Experimental results

Task: give the experimental result for RbH2PO4 (at 633 nm, along c).
Answer: refractive index 1.5

Q: What refractive index has been measured for Ba(UO2)2(PO4)2(H2O)8 (P42/n, at 589 nm, meta-uranocircite I, in the basal plane)?
A: 1.6.

Q: What refractive index has been measured for Zn2PO4(OH) (P-1, at 589 nm, tarbuttite, greatest principal value)?
A: 1.7.

Q: What refractive index has been measured for Na2SiO3(H2O)9 (at 589 nm, middle principal value)?
A: 1.5.

Task: give the experimental result for CaMgSi2O6 (at 589 nm, diopside, violet-blue variety violane, greatest principal value).
Answer: refractive index 1.7

Task: give the experimental result for ZnO (powder, typical pigment, single average value).
Answer: refractive index 2

Task: give the experimental result for K2Pb(SO4)2 (at 589 nm, palmierite, along c).
Answer: refractive index 1.7

Task: give the experimental result for CaF2 (at 5000 nm).
Answer: refractive index 1.4